compound, source, unit cell
NbSe3 (monoclinic), experimental, "a = 10.009 Å, b = 3.48 Å, c = 15.629 Å"